Values from experiment

[experimental] TaCl5 (298 K): formation enthalpy = -859.8 kJ/mol
[experimental] Li2S: formation enthalpy = -445.6 kJ/mol
[experimental] MoBr3 (298 K): formation enthalpy = -284 kJ/mol
[experimental] MnS (green, 298 K): formation enthalpy = -213.5 kJ/mol
[experimental] Al2O3 (298 K): formation enthalpy = -1670.5 kJ/mol
[experimental] VB2 (hexagonal): formation enthalpy = -203.9 kJ/mol
[experimental] Sb6O13 (298 K): formation enthalpy = -2805.8 kJ/mol
[experimental] ZnSe (F-43m, zincblende, 298 K): formation enthalpy = -159 kJ/mol
[experimental] P (red, relative to white phosphorus, 298.15 K): formation enthalpy = -17.6 kJ/mol
[experimental] PaBr4 (298 K): formation enthalpy = -824 kJ/mol
[experimental] Sb4O6 (Fd-3m, senarmontite, 298 K): formation enthalpy = -1440 kJ/mol
[experimental] La(NO3)3(H2O)4 (tetrahydrate): formation enthalpy = -2508.3 kJ/mol
[experimental] PtO (298 K): formation enthalpy = -71.6 kJ/mol
[experimental] In2O3 (C-M2O3 type, 298 K): formation enthalpy = -926 kJ/mol
[experimental] ZnS (less stable of two crystalline forms, 298 K): formation enthalpy = -192.63 kJ/mol
[experimental] Hg(NH3)2Cl2 (298.15 K): formation enthalpy = -468.7 kJ/mol